composition	diffusion coefficient (experimental) [cm²/s]
Si (reported values widely discrepant, for N, 1429 K)	3e-07
Nb (limiting interdiffusion coefficient at infinite dilution, for Ti, 1873 K)	2e-11